Laboratory data

## RbCl (Fm-3m, NaCl type)
Experimental results
melting point: 715 °C

## Ga (triple point)
Experimental results
melting point: 29.774 °C

## Pb19As26S58 (rathite II, incongruent)
Experimental results
melting point: 474 °C

## Mo3Si (cubic)
Experimental results
melting point: 2050 °C